Experiments find that NaSnF3 (for Sn) has a quadrupole splitting of 1.84 mm/s. Experiments find that Fe0.89S (pyrrhotite, octahedral Fe2+, 23% component, magnetically split, for Fe, 285 K) has a quadrupole splitting of 0.45 mm/s. Experiment gives Al2Si2O5(OH)4 (kaolinite, Fe3+ impurity substituting for Al, for Fe, 298 K) a quadrupole splitting of 0.52 mm/s. Experiments find that Fe1.67Ge (P63/mmc, β, B8_2 (Ni2In type), approximate, paramagnetic state, unresolved average over Fe sites, for Fe, 500 K) has a quadrupole splitting of 0.5 mm/s. Experiments find that ZnFe2O4 (Fd-3m, spinel, Fe3+ on octahedral sites, for Fe) has a quadrupole splitting of 0.6 mm/s. Experiments find that FeOOH (feroxyhite (δ'), magnetically split, smaller-field sextet, for Fe, 4.2 K) has a quadrupole splitting of 0.07 mm/s. Experiments find that YCo12B6 (18h site, 0.5 wt% 57Fe, for Fe, 298 K) has a quadrupole splitting of 0.58 mm/s. Experiments find that YSr2Cu2.78Fe0.01(SO4)0.21O7 (Pmmm, polycrystal, species D', Fe with S near neighbour, for Fe, 298 K) has a quadrupole splitting of 1.2 mm/s. Experiment gives Ti0.875Fe0.125O2 (P42/mnm, powder, rutile, Fe2+ doublet, mechanically alloyed TiO2 + Fe2O3, for Fe, 298 K) a quadrupole splitting of 2.11 mm/s. Experiments find that Fe(H2O)6SiF6 (for Fe, 298 K) has a quadrupole splitting of 3.385 mm/s. Experiments find that NH4Fe(SO4)2(H2O)12 (for Fe, 165 K) has a quadrupole splitting of 0.6 mm/s. Experiment gives Zn0.6Fe2.4O4 (powder, spinel, octahedral B site, non-magnetic doublet component, for Fe, 298 K) a quadrupole splitting of 0.46 mm/s. Experiment gives Na3Fe(SO4)3 (powder, hexagonal, for Fe, 298 K) a quadrupole splitting of 0.05 mm/s. Experiments find that FeCl2(H2O)2 (monoclinic, given as quadrupole interaction, asymmetry parameter 0.3, for Fe) has a quadrupole splitting of 2.3 mm/s. Experiment gives Fe2O3 (Ia-3, powder, β, bixbyite, for Fe, 298 K) a quadrupole splitting of 0.72 mm/s. Experiments find that K3Fe(CN)6 (for Fe, 108 K) has a quadrupole splitting of 0.45 mm/s. Experiment gives Dy1.152Fe4B4 (for Fe, 300 K) a quadrupole splitting of 0.532 mm/s. Experiments find that Zr76Fe24 (amorphous, average of distribution, meltspun, for Fe, 298 K) has a quadrupole splitting of 0.55 mm/s. Experiments find that FePO4(H2O)4 (for Fe, 333 K) has a quadrupole splitting of 0.622 mm/s. Experiment gives Fe3(PO4)O3 (R3m, for Fe, 295 K) a quadrupole splitting of 1.13 mm/s. Experiment gives FeSiO3 (P21/c, powder, clinoferrosilite, M2 site, Fe2+, in diamond anvil cell at zero pressure, for Fe, 298 K) a quadrupole splitting of 1.933 mm/s. Experiment gives YBa2(Cu0.95Fe0.05)3O7 (powder, doublet A; similar for all Fe and oxygen contents, oxygen content nominal, for Fe) a quadrupole splitting of 1.91 mm/s. Experiments find that FeTiO3 (ilmenite, natural lunar ilmenite within regolith, for Fe) has a quadrupole splitting of 0.69 mm/s. Experiments find that Y2Fe14B (16k1 site, for Fe, 298 K) has a quadrupole splitting of 0.2 mm/s.